Measured properties

Researchers measured MoCl3 (α) and found that its unit cell is a = 6.092 Å, b = 9.745 Å, c = 7.275 Å. When Cu12As4S13 (I-43m, tennantite) is measured, the unit cell is a = 10.21 Å. Researchers measured In (face-centered tetragonal, 293 K) and found that its unit cell is a = 4.594 Å, c = 4.951 Å. Researchers measured Ba(Co0.5U0.5)O3 ((NH4)3FeF6 type) and found that its unit cell is a = 8.374 Å. When Sm3Sb4Se9 (orthorhombic) is measured, the unit cell is a = 17.44 Å, b = 24.92 Å, c = 4.08 Å. Researchers measured Ga2O3 (β) and found that its unit cell is a = 12.23 Å, b = 3.04 Å, c = 5.8 Å. When Cr2Zr (P63/mmc, MgZn2 type (C14), listed as low-temperature form) is measured, the unit cell is a = 5.102 Å, c = 8.23 Å. When NbN0.07O0.07 (bcc) is measured, the unit cell is a = 3.304 Å. Researchers measured Gd2Ni10B5 (298 K) and found that its unit cell is a = 17.638 Å, b = 9.118 Å, c = 9.492 Å. Researchers measured Ga0.47In0.53As (zincblende, lattice matched to InP) and found that its unit cell is a = 5.869 Å. When AmBi (Fm-3m, NaCl type) is measured, the unit cell is a = 6.332 Å. When YTiO3 (GdFeO3-type perovskite, ambient conditions) is measured, the unit cell is a = 5.338 Å, b = 5.69 Å, c = 7.613 Å.